Values from experiment

According to lab measurements, Zn4Si2O7(OH)2(H2O) (hemimorphite, single observed shear mode, near a-c plane; along = direction cosines, along [-0.942,0.001,0.336], 298 K) has a transverse speed of sound of 3089 m/s.
According to lab measurements, Zn has a transverse speed of sound of 2450 m/s.
In the laboratory, Ta (isotropic, derived from tabulated elastic moduli) shows a transverse speed of sound of 2090 m/s.
According to lab measurements, SiO2 (quartz, polarised parallel to X, along BC cut normal) has a transverse speed of sound of 5105 m/s.